Reported measurements

| formula | unit cell, experimental |
|---|---|
| Li2FeSiO4 (P2_1/n) | c = 5.04 Å |
| Cu5FeS4.05 (x-bornite, tetragonal) | a = 16.5 Å, c = 11 Å |